formula	unit cell (measured)
Dy3GeO5(OH)3 (monoclinic, unique axis c)	a = 5.48 Å, b = 5.92 Å, c = 10.21 Å
InPt3 (Pm-3m, Cu3Au type)	a = 3.99 Å
Se2S6 (gamma-sulfur type, monoclinic, approximate composition, prepared from S:Se = 7:1)	a = 8.54 Å, b = 13.24 Å, c = 9.34 Å
NiBe (Pm-3m, B2 (CsCl type))	a = 2.6 Å
VI3 (R-3, BiI3 type)	a = 6.92 Å
LiZnNbO4 (tetragonal spinel)	a = 8.6 Å, c = 8.4 Å
MnO2 (powder, ramsdellite)	a = 9.27 Å, b = 2.87 Å, c = 4.53 Å
Bi3(FeO4)(MoO4)2 (monoclinic, Fe and Mo ordered)	a = 16.9 Å, b = 11.65 Å, c = 5.25 Å
Ce0.9Gd0.1O1.95 (Fm-3m, fluorite)	a = 5.42 Å
Eu0.15Co4Sb12 (Im-3, polycrystal, skutterudite)	a = 9.05 Å
SnCl2(H2O)2 (monoclinic)	a = 9.32 Å, b = 7.26 Å, c = 8.97 Å
CuVO3 (R-3m, CuVO3 II, ilmenite-type, 298 K)	a = 4.95 Å, c = 14.07 Å